[measured] TmBr3 (298.15 K): formation enthalpy = -849 kJ/mol
[measured] SnS: formation enthalpy = -108 kJ/mol
[measured] MgCr2O4 (298 K): formation enthalpy = -1790 kJ/mol
[measured] MgF2 (sellaite, 298 K): formation enthalpy = -1120 kJ/mol
[measured] MgAl2O4 (cubic, 298 K): formation enthalpy = -2310 kJ/mol
[measured] PbS (galena, 298.15 K): formation enthalpy = -98 kJ/mol
[measured] UB4 (298 K): formation enthalpy = -246 kJ/mol
[measured] SrI2 (298 K): formation enthalpy = -570 kJ/mol
[measured] TbO2: formation enthalpy = -973 kJ/mol
[measured] Cs2MoO4: formation enthalpy = -1510 kJ/mol
[measured] KBrO3 (298 K): formation enthalpy = -360 kJ/mol
[measured] TiO2 (P42/mnm, rutile, 298.15 K): formation enthalpy = -944 kJ/mol
[measured] LaF3: formation enthalpy = -1700 kJ/mol
[measured] Ca3Fe2Si3O12 (andradite, 298.15 K): formation enthalpy = -5780 kJ/mol
[measured] BeO (298.15 K): formation enthalpy = -606 kJ/mol
[measured] PrF3(H2O) (298 K): formation enthalpy = -1980 kJ/mol
[measured] Ti3O5 (monoclinic, 298 K): formation enthalpy = -2460 kJ/mol
[measured] NaHSO4 (triclinic, 298 K): formation enthalpy = -1130 kJ/mol
[measured] Fe2Ti (hexagonal, 298 K): formation enthalpy = -87 kJ/mol
[measured] TlOH (298.15 K): formation enthalpy = -240 kJ/mol
[measured] NaI (298 K): formation enthalpy = -296 kJ/mol
[measured] VI2 (P-3m1, CdI2 type): formation enthalpy = -252 kJ/mol
[measured] SiO2 (cristobalite, 298 K): formation enthalpy = -907 kJ/mol
[measured] Fe3C (298 K): formation enthalpy = 25 kJ/mol